Reported measurements

formula & method & shear modulus [GPa] \\
\hline
Ni (polycrystal, unmagnetised, hard, approximate, 293 K) & experiment & 83.9 \\
KCl (800 K) & experiment & 6.67 \\